{"formula": "Na2S(H2O)9", "source": "measured", "formation enthalpy [kcal/mol]": -737.4}
{"formula": "CaS (298 K)", "source": "measured", "formation enthalpy [kcal/mol]": -114.3}
{"formula": "Ni3S2 (298 K)", "source": "measured", "formation enthalpy [kcal/mol]": -47.5}
{"formula": "Fe2O3 (alpha, haematite, 298 K)", "source": "measured", "formation enthalpy [kcal/mol]": -195}